Reported measurements

Mo (1300 K) | lab-measured | thermal conductivity 105 W/(m K)
ZrB2 (ceramic, hot-pressed at 1800 C, no additive, 1073 K) | lab-measured | thermal conductivity 50.2 W/(m K)
Co (173 K) | lab-measured | thermal conductivity 132.1 W/(m K)
Cu (573 K) | lab-measured | thermal conductivity 369 W/(m K)
MgO (fcc, 373 K) | lab-measured | thermal conductivity 36 W/(m K)
BeO (1500 K) | lab-measured | thermal conductivity 21.5 W/(m K)
K (high purity, 100 K) | lab-measured | thermal conductivity 110 W/(m K)
Rh (77 K) | lab-measured | thermal conductivity 250 W/(m K)
Al2O3 (ceramic, 99.5% pure, over 98% dense, 773.15 K) | lab-measured | thermal conductivity 11.4 W/(m K)
Ni (commercial purity, 99.0% min, 293 K) | lab-measured | thermal conductivity 85.4 W/(m K)
TiC (293 K) | lab-measured | thermal conductivity 36.4 W/(m K)
Sb2Te3 (Pb doped, along c, 298 K) | lab-measured | thermal conductivity 2.4 W/(m K)
Be (grade I-70H) | lab-measured | thermal conductivity 194 W/(m K)
Zn (0.2% impurities, 273 K) | lab-measured | thermal conductivity 114 W/(m K)
Bi2Te3 (film, p-type, annealed at 573 K) | lab-measured | thermal conductivity 1.51 W/(m K)
Te (hexagonal, along a, 250 K) | lab-measured | thermal conductivity 2.5 W/(m K)
SiC (298 K) | lab-measured | thermal conductivity 272 W/(m K)
Al (673 K) | lab-measured | thermal conductivity 227.6 W/(m K)
Kr (solid, 80 K) | lab-measured | thermal conductivity 0.34 W/(m K)
In (foil) | lab-measured | thermal conductivity 80 W/(m K)
Nb (600 K) | lab-measured | thermal conductivity 58.2 W/(m K)
TiO2 (P42/mnm, rutile, maximum of the curve, in the basal plane, 12 K) | lab-measured | thermal conductivity 1700 W/(m K)
Al2O3 (sapphire, along c, 298 K) | lab-measured | thermal conductivity 40 W/(m K)
Al2O3 (ceramic, 300 K) | lab-measured | thermal conductivity 25.6 W/(m K)
AlN (ceramic, sintered with 3% Sm2O3 additive, 3.37 g/cm3) | lab-measured | thermal conductivity 118 W/(m K)
Al2O3 (ceramic, approximate) | lab-measured | thermal conductivity 28 W/(m K)
Al2O3 (ceramic, dense, fine-grained, typical value, 298 K) | lab-measured | thermal conductivity 38 W/(m K)
Cu (473 K) | lab-measured | thermal conductivity 389 W/(m K)
ThO2 (ceramic, sintered, 1273 K) | lab-measured | thermal conductivity 2.9 W/(m K)
Cu (fcc, 300 K) | lab-measured | thermal conductivity 400 W/(m K)
Gd2Zr2O7 (ceramic, undoped) | lab-measured | thermal conductivity 1.4 W/(m K)
Pb0.5In0.5 (approximate; composition converted from weight percent, 273 K) | lab-measured | thermal conductivity 20.2 W/(m K)